Values from experiment

According to lab measurements, SrF2 (Fm-3m, fluorite, 300 K) has a highest zone-centre phonon of 383 cm⁻¹.

According to lab measurements, C (graphite, E1u mode, infrared-active) has a highest zone-centre phonon of 1590 cm⁻¹.

According to lab measurements, CdS (P63mc, wurtzite, E1 LO) has a highest zone-centre phonon of 307 cm⁻¹.

According to lab measurements, NH4Br (P-43m, phase II, disordered cubic (CsCl type), F2 N-H stretch (nu3), highest Raman-active fundamental, 300 K) has a highest zone-centre phonon of 3140 cm⁻¹.

According to lab measurements, CuAlS2 (I-42d, chalcopyrite, E LO mode) has a highest zone-centre phonon of 499 cm⁻¹.

In the laboratory, CdF2 (Fm-3m, fluorite, F1u LO mode) shows a highest zone-centre phonon of 394 cm⁻¹.

According to lab measurements, KMgF3 (Pm-3m, cubic perovskite, LO mode, B-F stretching) has a highest zone-centre phonon of 551 cm⁻¹.

According to lab measurements, ZnF2 (P42/mnm, rutile, B2g, Raman) has a highest zone-centre phonon of 522 cm⁻¹.

In the laboratory, Zr92.5Sc14Y1O207.5 (t' (tetragonal), highest Raman-active mode) shows a highest zone-centre phonon of 639 cm⁻¹.

According to lab measurements, Sb2Te3 (rhombohedral, A1g mode) has a highest zone-centre phonon of 165 cm⁻¹.